Experiments find that Tb2O2SO4 (powder) has a Néel temperature of 3.9 K.

Experiment gives CeRh0.2Pd0.8In (P-62m, ZrNiAl type) a Néel temperature of 0.65 K.

Experiment gives TbAs a Néel temperature of 10 K.

Experiment gives NdCo2Ge2 (I4/mmm) a Néel temperature of 26 K.

Experiment gives ErCrO3 (perovskite) a Néel temperature of 133 K.

Experiment gives Mn5Si3 (P63/mcm, D8_8) a Néel temperature of 98 K.

Experiment gives SrMnO3 (Pm-3m, cubic) a Néel temperature of 260 K.

Experiment gives PrTiO3 (Pnma) a Néel temperature of 90 K.

Experiments find that YFe4Al8 has a Néel temperature of 100 K.

Experiments find that RbMnF3 has a Néel temperature of 83 K.

Experiment gives Pr0.5Sr0.5MnO3 (bulk, ferromagnetic to antiferromagnetic transition) a Néel temperature of 150 K.

Experiment gives NdRu2Si2 (tetragonal, to incommensurate modulated phase, ferromagnetic below 10 K) a Néel temperature of 24 K.

Experiment gives Dy (P63/mmc, α-cph, incommensurate order; ferromagnetic at lower temperature) a Néel temperature of 179 K.

Experiments find that MnSO4 (Cmcm, orthorhombic) has a Néel temperature of 11 K.

Experiment gives CsO2 a Néel temperature of 9.5 K.

Experiments find that Tb0.928Y0.072Sb has a Néel temperature of 13 K.